Measurements on AgI (P63mc, β, wurtzite, E1 and A1 LO) yield a highest zone-centre phonon of 124 cm⁻¹. By experiment, one obtains for AlN (P63mc, wurtzite, E1(LO), zero-pressure value of linear fit) a highest zone-centre phonon of 910.1 cm⁻¹. By experiment, one obtains for SbSI (paraelectric, LO mode, E perpendicular to c, 298 K) a highest zone-centre phonon of 332 cm⁻¹. Measurements on MoO3 (b_u Mo-O1 stretch, 298 K) yield a highest zone-centre phonon of 996 cm⁻¹. By experiment, one obtains for C (Fd-3m, diamond) a highest zone-centre phonon of 1332.3 cm⁻¹. By experiment, one obtains for ZnO (P63mc, wurtzite, E1 longitudinal) a highest zone-centre phonon of 583 cm⁻¹. Measurements on ZnCo2O4 (Fd-3m, film, spinel, A1g, highest Raman mode, cation-disordered electrodeposited film) yield a highest zone-centre phonon of 686.31 cm⁻¹. By experiment, one obtains for KMgF3 (Pm-3m, cubic perovskite, LO mode, B-F stretching) a highest zone-centre phonon of 551 cm⁻¹. By experiment, one obtains for MgF2 (P42/mnm, rutile, A2u, LO) a highest zone-centre phonon of 625 cm⁻¹. Measurements on Hg2Cl2 (I4/mmm, tetragonal, A2u LO mode, 300 K) yield a highest zone-centre phonon of 299 cm⁻¹. By experiment, one obtains for CoF2 (P42/mnm, rutile, Eu, LO) a highest zone-centre phonon of 529 cm⁻¹. Measurements on SiC (F-43m, zincblende, LO) yield a highest zone-centre phonon of 972 cm⁻¹. By experiment, one obtains for ZnO (P63mc, wurtzite, E1(LO)) a highest zone-centre phonon of 584 cm⁻¹. By experiment, one obtains for Na0.40K0.60TaO3 (perovskite, 80 K) a highest zone-centre phonon of 849 cm⁻¹. By experiment, one obtains for Y3Al5O12 (longitudinal optical (LO) infrared-active mode) a highest zone-centre phonon of 921 cm⁻¹. By experiment, one obtains for Ba2MgWO6 (ordered perovskite, nu1 mode of WO6 octahedron) a highest zone-centre phonon of 817 cm⁻¹. By experiment, one obtains for Fe3O4 (magnetite, A1g Raman mode) a highest zone-centre phonon of 668 cm⁻¹. By experiment, one obtains for AlN (P63mc, wurtzite, E1(LO)) a highest zone-centre phonon of 917 cm⁻¹. Measurements on Nb2O5 (H, 298 K) yield a highest zone-centre phonon of 995 cm⁻¹. By experiment, one obtains for CdGeP2 (I-42d, LO, Γ5 symmetry, 298 K) a highest zone-centre phonon of 400 cm⁻¹. By experiment, one obtains for PtO2 (P-3m1, α, Eg, highest of Raman-active modes only) a highest zone-centre phonon of 560 cm⁻¹. By experiment, one obtains for ZnO (P63mc, wurtzite, E1 (LO)) a highest zone-centre phonon of 593 cm⁻¹. By experiment, one obtains for Ti3SiC2 (highest Raman-active mode, A1g) a highest zone-centre phonon of 678 cm⁻¹. By experiment, one obtains for ZnO (P63mc, wurtzite, E1(LO), 300 K) a highest zone-centre phonon of 588 cm⁻¹. By experiment, one obtains for GeTe (rhombohedral, A1 mode) a highest zone-centre phonon of 123 cm⁻¹. Measurements on NaPt3O4 (Pm-3n, Eg, highest of Raman-active modes only) yield a highest zone-centre phonon of 688 cm⁻¹. By experiment, one obtains for YbB6 (Pm-3m, A1g mode) a highest zone-centre phonon of 1258 cm⁻¹. Measurements on K2PdCl4 yield a highest zone-centre phonon of 336 cm⁻¹. By experiment, one obtains for Bi2Se3 (bulk A1g(2) mode, cooled in He-flow cryostat) a highest zone-centre phonon of 180 cm⁻¹. Measurements on Cu2O (Pn-3m, LO, infrared-active mode, 4 K) yield a highest zone-centre phonon of 660 cm⁻¹. By experiment, one obtains for KTaO3 (Pm-3m, cubic perovskite, 232 K) a highest zone-centre phonon of 838 cm⁻¹. By experiment, one obtains for PbTiO3 (tetragonal, A1(LO3) mode) a highest zone-centre phonon of 794 cm⁻¹.